When GaAs (4 K) is measured, the elastic constant C12 is 57.1 GPa.